Experimental results

composition	unit cell (measured)
Na2Al2Si3O10(H2O)2 (natrolite)	a = 18.295 Å, b = 18.615 Å, c = 6.603 Å
Rb2KMnF6 (I4/mmm, tetragonal distorted elpasolite)	a = 6.101 Å, c = 9.16 Å
UP2O7 (Pa-3, cubic)	a = 25.881 Å
Nd0.18Gd0.18Ca0.518Sr0.122MnO3 (300 K)	a = 5.363 Å, b = 5.376 Å, c = 7.573 Å
YNbO4 (powder, M (monoclinic), Eu-activated phosphor, Li2SO4 flux)	a = 7.624 Å, c = 5.301 Å
CrAl7 (orthorhombic)	a = 19.99 Å, b = 34.51 Å, c = 12.47 Å
Mn82Si15Al3 (octagonal quasicrystal, period along the eightfold axis)	c = 6.2 Å
YBa2Cu2.925Fe0.075O6.97 (ceramic, 123, orthorhombic)	a = 3.867 Å, b = 3.876 Å, c = 11.668 Å
CaSO4 (anhydrite)	a = 6.22 Å, b = 6.96 Å, c = 6.97 Å
C (graphite)	a = 2.461 Å, c = 6.709 Å
ZrS3	b = 3.624 Å, c = 8.98 Å
CrY2S4 (orthorhombic)	a = 12.58 Å, b = 12.5 Å, c = 7.59 Å
Ag2Cr2O7 (triclinic)	a = 6.985 Å, b = 7.148 Å, c = 6.544 Å
CrH (hcp)	a = 2.727 Å
TiC0.44 (fcc)	a = 4.31 Å
TlBi (Pm-3m, CsCl type (B2))	a = 3.99 Å
Yb2Pd2O7 (Fd-3m, pyrochlore)	a = 10.049 Å
Ba(H2PO4)2 (orthorhombic)	a = 7.796 Å, b = 10.257 Å, c = 8.565 Å
Ca4Al2Fe2O10	b = 14.42 Å
NbB2 (hexagonal)	a = 3.096 Å
Pr (α, h.c.p. (c = 11.835 A), 298 K)	a = 3.672 Å, c = 11.835 Å
Pd3Pb2Te2 (pašavaite)	a = 8.599 Å, b = 5.938 Å, c = 6.317 Å
HoCoB4 (298 K)	a = 5.879 Å, b = 11.36 Å, c = 3.375 Å
HoHg3 (P63/mmc, Ni3Sn type)	a = 6.526 Å, c = 4.872 Å
Ti0.2Nb0.2Ta0.2Zr0.2Hf0.2C (fcc, nominally equimolar, electrochemically synthesised)	a = 4.468 Å
Ca10.25Y0.167(VO4)7 (R3c, powder, whitlockite type)	a = 10.805 Å, c = 37.934 Å
Tl1.94Ba1.96Ca1.07Cu1.96O8.21 (I4/mmm)	a = 3.856 Å, c = 29.26 Å
NbC0.692 (cubic)	a = 4.428 Å
BaLiH3 (Pm-3m, inverse cubic perovskite, 298 K)	a = 4.023 Å
CdS (F-43m, zincblende, 300 K)	a = 5.82 Å
Nb3Al (Pm-3n, film, A15, reacted Nb/Al multilayer, probably slightly Al-deficient, 298 K)	a = 5.184 Å
PbIn2Se4 (monoclinic)	a = 13.33 Å, b = 4.048 Å, c = 14.48 Å